Laboratory data

[lab-measured] CdSe (hexagonal, 300 K): electron mobility = 800 cm²/(V s)
[lab-measured] ZnO (film, 7.5e+20 carriers per cm³, heavily Ga-doped, RF sputtered on quartz): electron mobility = 8.7 cm²/(V s)
[lab-measured] Si (2.2e+13 carriers per cm³, n-type (111) wafer, 298 K): electron mobility = 1450 cm²/(V s)
[lab-measured] SnO2 (film, 3.6e+19 carriers per cm³, oxygen-deficient SnOx, sprayed, degenerate n-type): electron mobility = 6.4 cm²/(V s)
[lab-measured] InN (P63mc, wurtzite, 200 K): electron mobility = 4000 cm²/(V s)
[lab-measured] In2Te3 (F-43m, α, cubic): electron mobility = 10 cm²/(V s)
[lab-measured] GaAs (film, 3.6e+18 carriers per cm³, n-type, S-doped, as grown, Hall, 300 K): electron mobility = 1470 cm²/(V s)
[lab-measured] BP (300 K): electron mobility = 190 cm²/(V s)
[lab-measured] SiC (P63mc, 1e+16 carriers per cm³, 4H, n-type, carriers is donor density, in the basal plane, 300 K): electron mobility = 800 cm²/(V s)
[lab-measured] Ga2O3 (R-3c, film, α (corundum), Si-doped, 1e18-1e19 cm-3, Mist-CVD film): electron mobility = 31.5 cm²/(V s)
[lab-measured] GaAs (film, undoped epitaxial MOCVD film, total impurities 5e14 cm-3, 77 K): electron mobility = 125000 cm²/(V s)
[lab-measured] Si (doping 1e18 cm-3, 300 K): electron mobility = 270 cm²/(V s)
[lab-measured] GaN (high purity, 300 K): electron mobility = 1000 cm²/(V s)
[lab-measured] SiC (P63mc, 4H, low doping, in the basal plane, 298 K): electron mobility = 1000 cm²/(V s)
[lab-measured] AlSb (F-43m, 1e+17 carriers per cm³, zincblende, 77 K): electron mobility = 800 cm²/(V s)
[lab-measured] InP (4.9e+15 carriers per cm³, n-type, Ag-diffused at 800 °C, 9.0e15 cm-3 Ag, Hall): electron mobility = 1910 cm²/(V s)
[lab-measured] Ga2O3 (C2/m, film, 1.8e+19 carriers per cm³, β, Si-doped, heteroepitaxial granular PLD film on (0001) Al2O3, average, Hall): electron mobility = 0.37 cm²/(V s)
[lab-measured] GaN (wurtzite): electron mobility = 1250 cm²/(V s)
[lab-measured] SnS2 (CdI2 type): electron mobility = 50 cm²/(V s)
[lab-measured] SiC (P63mc, 6H, n-type, donor concentration 1e16 per cm3, Hall, 298 K): electron mobility = 400 cm²/(V s)
[lab-measured] Al70Cu15Ru15 (quasicrystal, low-temperature limit, single-band analysis, Hall): electron mobility = 1.26 cm²/(V s)
[lab-measured] Te (intrinsic, 298 K): electron mobility = 1700 cm²/(V s)
[lab-measured] CsSb (orthorhombic): electron mobility = 500 cm²/(V s)
[lab-measured] InN (P63mc, film, 1.1e+19 carriers per cm³, wurtzite, n-type, 550 nm c-plane film, includes surface accumulation layer, Hall): electron mobility = 780 cm²/(V s)